According to lab measurements, Tm (293 K) has a unit cell of a = 3.53 Å, c = 5.55 Å.
In the laboratory, PbBi2S4 (galenobismutite) shows a unit cell of a = 11.74 Å, b = 14.55 Å, c = 4.08 Å.
According to lab measurements, SmCo3B2 (P6/mmm, 298 K) has a unit cell of c = 2.995 Å.
According to lab measurements, CaZn(AsO4)(OH) (austinite) has a unit cell of a = 7.45 Å, b = 9.02 Å, c = 5.91 Å.
According to lab measurements, MnBe2 (P63/mmc, MgZn2 type) has a unit cell of a = 4.231 Å, c = 6.909 Å.
According to lab measurements, NaCeF4 (β1-Na2ThF6 type) has a unit cell of a = 6.15 Å, c = 3.78 Å.
In the laboratory, V2O5 (α) shows a unit cell of a = 11.51 Å, b = 3.56 Å, c = 4.37 Å.
In the laboratory, EuRbFe4As4 (P4/mmm, 1144) shows a unit cell of a = 3.889 Å, c = 13.3 Å.
According to lab measurements, Ho2O2Se (P-3m1, hexagonal La2O3 type) has a unit cell of a = 3.807 Å, c = 6.766 Å.
In the laboratory, K2Mn(NH2)4 (orthorhombic) shows a unit cell of a = 7.02 Å, b = 7.45 Å, c = 26.15 Å.
In the laboratory, ThOS (P4/nmm, PbFCl type) shows a unit cell of a = 3.96 Å, c = 6.75 Å.
According to lab measurements, Fe2TiO4 (spinel, ambient conditions) has a unit cell of a = 8.537 Å.